Reported measurements

formula & method & vacancy migration energy [eV] \\
\hline
TlCl (for Tl) & experiment & 0.5 \\
Ag0.7Zn0.3 (α) & experiment & 0.52 \\